formula & method & unit cell \\
\hline
VC0.87 (Fm-3m, NaCl type) & experiment & a = 4.165 Å \\
CeTe (Fm-3m, rock-salt) & experiment & a = 6.35 Å \\
Cu0.706Zn0.294 (Fm-3m, fcc) & experiment & a = 3.684 Å \\
ErNiB4 (YCrB4 type, 298 K) & experiment & c = 3.436 Å \\